Reported measurements

CaFe3Si2O8(OH) (ilvaite, Fe2+-Fe3+ electron exchange at A sites, relative to alpha-Fe, for Fe, 295 K) | experimental | isomer shift 0.76 mm/s
Cr0.1Co0.4Zn0.5Fe2O4 (Fd-3m, spinel, against metallic iron, octahedral B site, for Fe, 298 K) | experimental | isomer shift 0.258 mm/s
NaSbF6 (relative to CaSnO3 source, for Sb, 4.2 K) | experimental | isomer shift 2.89 mm/s
Fe0.46Al0.54 (Pm-3m, powder, B2, against alpha-Fe; B2 singlet in as-sintered two-phase Fe36Al64 sample, for Fe, 298 K) | experimental | isomer shift 0.294 mm/s
Fe3O4 (magnetite, tetrahedral A-site Fe3+, vs alpha-Fe, approximate, for Fe, 298 K) | experimental | isomer shift 0.26 mm/s
AuIn2 (relative to Au in Pt (197Au, 77 keV), for Au) | experimental | isomer shift 3.41 mm/s
FeSn2 (relative to SnO2, for Sn, 300 K) | experimental | isomer shift 2.22 mm/s
Y2Fe17 (P63/mmc, Th2Ni17 type, relative to alpha-Fe, 12j site, for Fe, 85 K) | experimental | isomer shift 0.018 mm/s
TeBr2 (relative to 125I/Cu source, for Te, 80 K) | experimental | isomer shift 0.6 mm/s
Y3Fe5O12 (Ia-3d, powder, garnet, against α-Fe at room temperature; tetrahedral (d) site, for Fe, 298 K) | experimental | isomer shift 0.13 mm/s
TeO3 (against 125I/Cu, for Te, 78 K) | experimental | isomer shift -1.07 mm/s
Li2.44Ti2.83Fe0.13O7 (Pnma, ramsdellite, vs alpha-Fe; octahedral Fe(II), 20% subspectrum; electrochemically lithiated, for Fe) | experimental | isomer shift 1 mm/s
ICl (127I, relative to I in ZnTe, for I, 4.2 K) | experimental | isomer shift -0.6 mm/s
YSr2Cu2.78Fe0.01(PO4)0.21O7 (Pmmm, polycrystal, vs metallic Fe at RT; species A, fourfold planar Cu(1) site, for Fe, 298 K) | experimental | isomer shift 0.089 mm/s
FeSO4(H2O)7 (against stainless steel source at room temperature, for Fe, 298 K) | experimental | isomer shift 1.4 mm/s
SrRuO3 (distorted perovskite, relative to metallic ruthenium, for Ru, 4.2 K) | experimental | isomer shift -0.325 mm/s
Fe2F5(H2O)2 (relative to iron metal; Fe(II) site, Fe(H2O)2F4, for Fe, 295 K) | experimental | isomer shift 1.34 mm/s
Eu0.2Gd0.8FeO3 (against Eu2O3, for Eu, 298 K) | experimental | isomer shift -0.32 mm/s
Co1.21Fe1.68Sb0.12O4 (spinel, relative to BaSn(Sb)O3 at 100 K, for Sb, 100 K) | experimental | isomer shift -0.6 mm/s
CaFeAlSiO6 (pyroxene, against Fe metal; octahedral Fe3+, for Fe, 298 K) | experimental | isomer shift 0.35 mm/s
CaFe3Si2O8(OH) (ilvaite, relative to iron metal; Fe(II) on B site, for Fe, 190 K) | experimental | isomer shift 0.98 mm/s
KTaO3 (relative to Ta metal, 6.2 keV 181Ta resonance, for Ta) | experimental | isomer shift -8.2 mm/s
FeOOH (δ, relative to metallic iron, for Fe, 77 K) | experimental | isomer shift 0.5 mm/s
Nb3Sn (relative to BaSnO3 source, for Sn) | experimental | isomer shift 1.76 mm/s
FeSn (relative to Fe metal, for Fe, 295 K) | experimental | isomer shift 0.41 mm/s
LaFeAsO (powder, relative to alpha-Fe, for Fe, 4.2 K) | experimental | isomer shift 0.59 mm/s
KAu(CN)2Cl2 (relative to 197Pt/Pt source, liquid helium temperature, for Au) | experimental | isomer shift 2.56 mm/s
FeF3 (P6/mmm, hexagonal tungsten bronze, relative to metallic iron at 300 K, for Fe) | experimental | isomer shift 0.47 mm/s
Ba0.1La0.9CoO3 (relative to Fe metal; low-energy line, low-spin trivalent and tetravalent sites, for Fe, 720 K) | experimental | isomer shift 0.16 mm/s
LaFe12B6 (18g site, relative to α-Fe, read from figure, for Fe, 298 K) | experimental | isomer shift 0.012 mm/s
SnCl4 (relative to SnO2, for Sn) | experimental | isomer shift 0.85 mm/s
NpO2 (relative to NpAl2 at 77 K, for Np) | experimental | isomer shift -5.6 mm/s